By experiment, one obtains for NaClO4 a melting point of 471 °C.
By experiment, one obtains for Na6Ca(CO3)(H2O)2Si6Al6O24 (P63, cancrinite) a melting point of 1190 °C.
By experiment, one obtains for NaAlSi3O8 (triclinic albite) a melting point of 1100 °C.
By experiment, one obtains for Pb (face-centered cubic) a melting point of 327.4 °C.
Measurements on FeCl3 yield a melting point of 309 °C.
By experiment, one obtains for FeZn13 (zeta, monoclinic, incongruent) a melting point of 530 °C.
Measurements on (HF)4(H2O) (solid, freezing point of hydrate) yield a melting point of -100.3 °C.
Measurements on RbCl yield a melting point of 712 °C.